Experimental results

composition	linear thermal expansion coefficient (measured) [10⁻⁶/K]
C (Fd-3m, diamond, type IIA)	1
PbSe (298 K)	20
Ti2AlN (hexagonal H phase, along c)	9.3
NiO (1273 K)	14
InN (along c, 300 K)	2.8
Ge (Fd-3m, diamond, 300 to 800 K)	6.9
Cr2(MoO4)3 (orthorhombic Sc2(WO4)3 type, along a, 723 to 1073 K)	-2.4
Si	2.4
Zr (hcp)	5.6
AlN (polycrystal, 298 to 1273 K)	5.6
Al2O3 (R-3c, sapphire, along c)	8.6
GaN (P63mc, film, wurtzite, on sapphire, along a, 700 to 900 K)	5.6